Reported measurements

When Mg (hexagonal, adiabatic, 298 K) is measured, the elastic constant C33 is 61 GPa.
When Dy (300 K) is measured, the elastic constant C33 is 79 GPa.